In the laboratory, La1.85Sr0.15CuO4 (ceramic, T-phase (K2NiF4 type), resistive midpoint, oxygen content 4-y) shows a superconducting temperature of 38.9 K.
In the laboratory, Rb3C60 (fcc) shows a superconducting temperature of 29 K.
In the laboratory, PbSr2Ca2Cu3O9 (Pb-1223, highest reported, optimized doping, nominal oxygen content) shows a superconducting temperature of 122 K.
In the laboratory, Mo shows a superconducting temperature of 0.93 K.